Values from experiment

GdCo3 (amorphous, collinear) by measurement -> magnetic order ferrimagnetic
KFeCl3 (KCdCl3 type) by measurement -> magnetic order antiferromagnetic
SrFe12O19 (hexagonal) by measurement -> magnetic order ferrimagnetic
Zn0.94Ni0.03V0.03O (powder, observed at room temperature, 298 K) by measurement -> magnetic order ferromagnetic
BaCoF4 by measurement -> magnetic order antiferromagnetic
Fe0.7137Al0.2863 by measurement -> magnetic order ferromagnetic
TbCrO3 (Cr sublattice, with weak ferromagnetism) by measurement -> magnetic order antiferromagnetic
Cu50Mn25Al23Ga2 (Fm-3m, polycrystal, Cu2MnAl type Heusler, ribbon) by measurement -> magnetic order ferromagnetic
Ba2Cu3O4Cl2 (I4/mmm, both Cu sublattices ordered, with small spontaneous magnetization (weak ferromagnetism)) by measurement -> magnetic order antiferromagnetic
CoBr2 by measurement -> magnetic order antiferromagnetic
CoCO3 (canted, weak spontaneous magnetisation below Néel temperature) by measurement -> magnetic order antiferromagnetic
SmBa2Cu3O7 (Sm moments, below 0.6 K) by measurement -> magnetic order antiferromagnetic
DyRhIn5 (P4/mmm, HoCoGa5 type, c-axis moment component, below 28.1 K) by measurement -> magnetic order antiferromagnetic
Fe75P15C10 (amorphous, metallic glass, Fe as balance in at.%) by measurement -> magnetic order ferromagnetic
EuLiH3 by measurement -> magnetic order ferromagnetic
ThCo5 by measurement -> magnetic order ferromagnetic